Experimental results

compound, source, zone-centre TO phonon [cm⁻¹]
Si (bulk crystalline), measured, 521
"ZnO (film, A1, film over-coated with a-Si:H at 200 C)", measured, 376.66